Reported measurements

Q: What resistivity has been measured for La0.7Sr0.3MnO3 (film, pseudocubic perovskite, 200 nm PLD film on Si(100), (100)-textured, 298 K)?
A: 640 μΩ cm.